Values from experiment

ZnS (approximate value) by measurement -> band gap 3.7 eV
K3Ta3B2O12 (powder) by measurement -> band gap 4.0 eV
Ge2Sb2Te5 (amorphous, approximate mobility gap) by measurement -> band gap 0.7 eV
SnS (indirect, XPS and IPES, 300 K) by measurement -> band gap 1.06 eV